Values from experiment

In the laboratory, CePd2Si2 (for Ce) shows an ordered moment of 0.7 μB.
According to lab measurements, Mn3Si (Fm-3m, D0_3, B/D sites, for Mn, 4.2 K) has an ordered moment of 0.19 μB.
According to lab measurements, UAs (Fm-3m, NaCl type, type f1 magnetic phase, for U) has an ordered moment of 2.1 μB.
In the laboratory, TbPd2Ge2 (for Tb) shows an ordered moment of 8.4 μB.
According to lab measurements, Eu (cubic, for Eu) has an ordered moment of 5.9 μB.
In the laboratory, CeMn2Si2 (for Mn, along c, 80 K) shows an ordered moment of 2.3 μB.
According to lab measurements, NaMnBi (P4/nmm, PbFCl type, extrapolated to 0 K, for Mn) has an ordered moment of 4.58 μB.
In the laboratory, TbSb (for Tb, 0 K) shows an ordered moment of 7.83 μB.
According to lab measurements, MnTe2 (pyrite, for Mn) has an ordered moment of 5 μB.
According to lab measurements, La0.6Sr0.4FeO3 (R-3c, powder, rhombohedral perovskite, O2-treated, under 1% oxygen vacancies, for Fe, 290 K) has an ordered moment of 1.2 μB.
In the laboratory, CoAl0.5Fe1.5O4 (Fd-3m, spinel, octahedral B site, for Fe, 295 K) shows an ordered moment of 3.81 μB.
According to lab measurements, Mn (Fm-3m, γ (fcc), quenched, antiferromagnetic, for Mn, 298 K) has an ordered moment of 2.3 μB.
According to lab measurements, KNiF3 (Pm-3m, cubic, for Ni, 4.2 K) has an ordered moment of 2.2 μB.
According to lab measurements, PrFe4As12 (filled skutterudite, in 0.5 T along [001], moment tilted 79 degrees from [001], for Fe, 2 K) has an ordered moment of 0.56 μB.
In the laboratory, Co2MnGe (Fm-3m, L21, for Mn) shows an ordered moment of 3.6 μB.
In the laboratory, NdCrO3 (orthorhombic perovskite, for Cr) shows an ordered moment of 2.6 μB.